## Sn (N4,5 (4d), for Sn)
Measured results
core-level binding energy: 24 eV